Consider Mg3Pb3TeP2O14, which has a gap of around 4.96 eV.

PbGa2GeS6 is known to have a gap of 2.37 eV.